Measured properties

- Li0.436Ga0.564 (β, 43.6 at.% Li, for Li, 298 K): diffusion coefficient (measured) 2.4e-07 cm²/s
- Ti0.8547Mo0.0480Zr0.0973 (Im-3m, bcc, ternary interdiffusion, main coefficient MoMo, Ti as solvent, for Mo, 1373 K): diffusion coefficient (measured) 1.45e-09 cm²/s
- (Ca0.8Sr0.2)3Co4O9 (ceramic, tracer D*, oxygen nonstoichiometric (O9+delta), for O, 967 K): diffusion coefficient (measured) 6.1e-10 cm²/s
- AgBr (for Na, 573 K): diffusion coefficient (measured) 2.3e-08 cm²/s
- CdS (approximate, for Yb, 1233 K): diffusion coefficient (measured) 1.3e-09 cm²/s
- SiO2 (amorphous, film, for P, 1373 K): diffusion coefficient (measured) 2.9e-16 cm²/s